Measured properties

- Ga0.25In0.75(CN)3 (powder): unit cell (measured) a = 5.537 Å
- PrAu0.95Ga3.05 (I4/mmm, Al4Ba type): unit cell (measured) a = 4.314 Å, c = 10.68 Å
- Nd1.1Fe4B4 (rare-earth sublattice subcell of composite structure, 298 K): unit cell (measured) c = 3.523 Å
- CuO (tenorite, monoclinic): unit cell (measured) a = 4.684 Å, b = 3.425 Å, c = 5.129 Å
- BaAmO3 (Pm-3m, cubic perovskite): unit cell (measured) a = 4.35 Å
- Sr3Ir2O7 (orthorhombic Bbca): unit cell (measured) a = 5.522 Å, b = 5.521 Å, c = 20.917 Å
- ZnSb (B_e (CdSb type)): unit cell (measured) a = 6.23 Å, b = 7.76 Å, c = 8.14 Å
- Cs2IN3 (P4/mmm): unit cell (measured) a = 4.602 Å, c = 8.55 Å